CdS (F-43m, zincblende, direct, 0 K) by measurement -> band gap 2.6 eV
ZnTe (F-43m, zincblende, direct, 1.6 K) by measurement -> band gap 2.4 eV
CdS (P63mc, wurtzite, direct, 0 K) by measurement -> band gap 2.6 eV
CdTe (grown from zone-refined precursors, 300 K) by measurement -> band gap 1.5 eV
Er2Ti2S2O5 by measurement -> band gap 1.9 eV
K2Hg2Se3 (direct, approximate value, photocurrent spectroscopy) by measurement -> band gap 1.4 eV
ZnMoO4 (P2/c, wolframite) by measurement -> band gap 3.2 eV
(NH4)2Ga2Ge2Se8 by measurement -> band gap 1.8 eV
ZnO (film, dc reactive magnetron sputtered film) by measurement -> band gap 3.3 eV
Si (298 K) by measurement -> band gap 1.1 eV
GaAs (at low temperature) by measurement -> band gap 1.5 eV
InSb (F-43m, zincblende, direct, 0 K) by measurement -> band gap 0.2 eV
ThO2 by measurement -> band gap 5.8 eV
CdAl2S4 (tetragonal, approximate) by measurement -> band gap 4.2 eV
Sn38Sb8I8 (298 K) by measurement -> band gap 0.4 eV
LiZnP (half-Heusler) by measurement -> band gap 2.0 eV